Reported measurements

Experiment gives CsI (Pm-3m, CsCl type) a zone-centre LO phonon of 90 cm⁻¹.

Experiment gives InSb (F-43m, sphalerite, 298 K) a zone-centre LO phonon of 190 cm⁻¹.

Experiment gives NiO a zone-centre LO phonon of 573 cm⁻¹.

Experiments find that ZnSe (film, buffer layer, same as bulk) has a zone-centre LO phonon of 251.5 cm⁻¹.

Experiments find that In0.53Ga0.47As (F-43m, zincblende, InAs-type mode, 298 K) has a zone-centre LO phonon of 236 cm⁻¹.

Experiments find that InSb (F-43m, zincblende, 300 K) has a zone-centre LO phonon of 190.7 cm⁻¹.

Experiment gives CdSe (P63mc, wurtzite) a zone-centre LO phonon of 218 cm⁻¹.

Experiments find that TmTe (Fm-3m) has a zone-centre LO phonon of 146 cm⁻¹.

Experiments find that CdS has a zone-centre LO phonon of 300 cm⁻¹.

Experiment gives ZnO a zone-centre LO phonon of 585 cm⁻¹.

Experiments find that HgTe (F-43m, zincblende, 298 K) has a zone-centre LO phonon of 137 cm⁻¹.

Experiments find that CdS0.54Se0.46 (upper of two modes, polarization not determined) has a zone-centre LO phonon of 291 cm⁻¹.

Experiments find that PbSe (300 K) has a zone-centre LO phonon of 133 cm⁻¹.

Experiment gives PbS a zone-centre LO phonon of 214 cm⁻¹.

Experiments find that AlN (P63mc, wurtzite, E1) has a zone-centre LO phonon of 916 cm⁻¹.

Experiment gives BaS a zone-centre LO phonon of 246 cm⁻¹.

Experiment gives TlCl (Pm-3m, CsCl type) a zone-centre LO phonon of 158 cm⁻¹.

Experiment gives AlN (P63mc, wurtzite, polar optical phonon) a zone-centre LO phonon of 910 cm⁻¹.

Experiments find that InP (F-43m, zincblende, 20 K) has a zone-centre LO phonon of 351 cm⁻¹.

Experiments find that CdSe (wurtzite, 785 nm excitation, 300 K) has a zone-centre LO phonon of 207.1 cm⁻¹.

Experiment gives SrF2 (Fm-3m, fluorite, 298 K) a zone-centre LO phonon of 382 cm⁻¹.